Measured properties

## Ca2MgSi2O7 (P-421m, at 589 nm, åkermanite, synthetic, along c)
Experimental results
refractive index: 1.64

## BaAl2(CO3)2(OH)4(H2O)3 (P-1, at 589 nm, hydrodresserite, middle principal value)
Experimental results
refractive index: 1.594